composition, source, Frenkel pair formation energy [eV]
"AgBr (Fm-3m, rocksalt, defect interactions neglected, for Ag)", experimental, 1.06
"RbCl (undoped, from ionic conductivity analysis, for Rb)", experimental, 3.5
"Cu (after neutron irradiation, from stored energy per resistivity recovery, for Cu)", experimental, 4.1
AgBr (for Ag), experimental, 1.06
"CuCl (γ, for Cu)", experimental, 1.11
"AgCl (formation enthalpy, cation Frenkel pair, for Ag)", experimental, 1.49
"AgCl (thick samples, for Ag)", experimental, 1.47
"AgBr (cation Frenkel defect, enthalpy, for Ag)", experimental, 1.13